Measured properties

## Sn (β, for Sn, in the basal plane, 430 to 500 K)
Measured results
activation energy of diffusion: 110 kJ/mol

## Al (fcc, for Al, 673 to 883 K)
Measured results
activation energy of diffusion: 144.4 kJ/mol

## Ni3Al (for W)
Measured results
activation energy of diffusion: 463 kJ/mol

## Pr (polycrystal, β, for Au, 1075 to 1185 K)
Measured results
activation energy of diffusion: 84.2 kJ/mol

## K0.94Na0.06AlSi3O8 (orthoclase, for Sr)
Measured results
activation energy of diffusion: 167 kJ/mol

## Cu0.533Zn0.467 (polycrystal, β, disordered, for Cu, 773 to 1073 K)
Measured results
activation energy of diffusion: 98.1 kJ/mol

## Cu0.13Ni0.87 (polycrystal, for Cu, 1323 to 1633 K)
Measured results
activation energy of diffusion: 263.8 kJ/mol

## In (for Co, 383 to 423 K)
Measured results
activation energy of diffusion: 25.1 kJ/mol

## W (polycrystal, for U, 2245 to 3000 K)
Measured results
activation energy of diffusion: 389.4 kJ/mol

## Cr0.1Ni0.9 (polycrystal, for Cr, 1373 to 1543 K)
Measured results
activation energy of diffusion: 278.4 kJ/mol

## Ni (fcc, low-temperature part of curved Arrhenius plot, for Ni, 815 to 1193 K)
Measured results
activation energy of diffusion: 278 kJ/mol

## Fe0.99Sb0.01 (chemical diffusion, for Sb, 973 to 1223 K)
Measured results
activation energy of diffusion: 249 kJ/mol